Laboratory data

formula, source, static permittivity
"AlLaO3 (film, approximate value)", measured, 27
"Bi4Ti3O12 (ceramic, Nb-doped, along poling axis, constant stress)", measured, 181
"LiNbO3 (128° rotated Y-cut, X-propagation SAW substrate)", measured, 35
"GaAs (high-frequency (electrical signal, not optical) value)", measured, 13.2
"Ag3AsS3 (proustite, constant stress, along a)", measured, 21.5
"CaTiO3 (ceramic, orthorhombic, densest sample, sintered at 1250 C)", measured, 163
"SrTiO3 (amorphous, film, approximate, at 100 kHz, 50 nm ALD film as deposited, Sr-rich (about 60 at% Sr/(Sr+Ti)))", measured, 10
"CuBr (F-43m, sphalerite, at 0.5 MHz, 293 K)", measured, 8
Al2O3 (at microwave frequency), measured, 8.9
"Al2O3 (sapphire, along c)", measured, 11.58
Li2B4O7 (surface-wave substrate), measured, 8.2
"CeO2 (at 0.5 to 1.5 MHz, 293 K)", measured, 21.2